| compound | density [g/cm³], measured |
|---|---|
| Y2SiO5 | 4.49 |
| RuO2 | 7 |
| Li2CaAl4(PO4)4(OH)4 (bertossaite, calculated from X-ray cell) | 3.11 |
| Na0.5K0.5Cl (X-ray density from lattice constant) | 2.0538 |
| Pr (P63/mmc, double hcp, 298 K) | 6.78 |
| PrN (cubic, theoretical density) | 7.49 |
| Gd5Si3 | 7.212 |
| NaAlSi3O8 (albite, listed as specific gravity) | 2.6 |
| Fe2(SO4)3(H2O)9 (298 K) | 2.1 |
| O2F2 (solid, solid state, 108 K) | 1.912 |
| NbSi2 | 5.7 |
| KBr (298 K) | 2.74 |
| ZnO (specific gravity) | 5.63 |
| CdAl2Se4 (I-4, direct experimental density, not x-ray) | 4.5 |
| Ag3AsS3 (xanthoconite) | 5.5 |
| PbMg0.2167Nb0.4333Ti0.35O3 (ceramic) | 7.6 |
| Ta (polycrystal, wire) | 16.8 |
| U(SO4)2 (specific gravity) | 4.6 |
| Lu2(SO4)3(H2O)8 (monoclinic) | 3.3 |
| Ca2AsO4Cl (Pbcm, spodiosite) | 3.4 |
| Cu2ZnSnS4 | 4.404 |
| NaCoBP2O8(H2O) (monoclinic, calculated from X-ray cell) | 2.905 |
| LuCl3 (C2/m, monoclinic, Ce-doped) | 4 |
| As2O5 (amorphous, 298 K) | 4.32 |